Experimental results

Zr (polycrystal, α, for Ta, 973 to 1073 K) was studied experimentally, and its activation energy of diffusion equals 70 kcal/mol.
As measured, Au (volume self-diffusion, for Au) is found to have an activation energy of diffusion of 42 kcal/mol.
Sb (for Sb, along c, 773 to 903 K) was studied experimentally, and its activation energy of diffusion equals 48 kcal/mol.
As measured, TiO1.259 (high-temperature form, defective NaCl structure, for Ti) is found to have an activation energy of diffusion of 57 kcal/mol.